Experimental results

According to lab measurements, Ca10(PO4)6(OH)2 (film, hydroxyapatite, 1.8 um coating on substrate) has a nanoindentation hardness of 6.21 GPa.
In the laboratory, Si (float-zone, nitrogen-free, 298 K) shows a nanoindentation hardness of 6.49 GPa.
According to lab measurements, Si3N4 (polycrystal, 50 mN load) has a nanoindentation hardness of 24.3 GPa.
According to lab measurements, Bi2Te3 (polycrystal, commercial n-type textured ingot, in-plane (cleavage plane) direction, 5 mN load) has a nanoindentation hardness of 1.253 GPa.
According to lab measurements, C (amorphous, film, amorphous carbon (DLC), cathodic arc, pulsed bias, over 50% sp3, highest value, approximate) has a nanoindentation hardness of 45 GPa.
According to lab measurements, Yb0.35Co4Sb12 (polycrystal, skutterudite, hot-pressed) has a nanoindentation hardness of 5.8 GPa.
According to lab measurements, Si (Czochralski wafer, N-free, Lo-Hi annealed, 5 mN load) has a nanoindentation hardness of 11.29 GPa.
In the laboratory, Ta2O5 (amorphous, film, anodic oxide film, 408 nm thick, 55 nm indentation depth) shows a nanoindentation hardness of 5.3 GPa.
According to lab measurements, ZnO (P63mc, wurtzite, bulk, c-axis oriented, 300 nm plastic depth, along c) has a nanoindentation hardness of 5 GPa.
In the laboratory, Al2O3 (ceramic, 10 mN load, pressureless-sintered tape) shows a nanoindentation hardness of 15 GPa.
According to lab measurements, Si ((100) face, 298 K) has a nanoindentation hardness of 12.46 GPa.
According to lab measurements, C (film, diamond, polycrystalline MPACVD film on Si, few valid indents, indenter blunting) has a nanoindentation hardness of 83.1 GPa.